Values from experiment

[measured] InAs (InAs grown on GaAs, 7% lattice mismatch, with GaAs, InAs's edge is higher): size of the valence band offset = 0.17 eV
[measured] Ga2O3 (Al2O3 by ALD, with Al2O3, Ga2O3's edge is higher): size of the valence band offset = 0.7 eV
[measured] ZnO ((0001) face, with InN): size of the valence band offset = 0.82 eV
[measured] Ge (n-Ge on p-Si heterojunction, with Si, 298 K): size of the valence band offset = 0.228 eV
[measured] In0.53Ga0.47As (with Al0.52In0.48As, In0.53Ga0.47As's edge is higher): size of the valence band offset = 0.2 eV
[measured] Ge ((100) face, pseudomorphic, strained Ge on Si substrate; derived using calculated deformation potentials, with Si, Ge's edge is higher): size of the valence band offset = 0.74 eV
[measured] ZnSnP2 (staggered gaps, with GaAs): size of the valence band offset = 0.13 eV
[measured] LaAlO3 (film, MBE film, with Ge, Ge's edge is higher): size of the valence band offset = 2.9 eV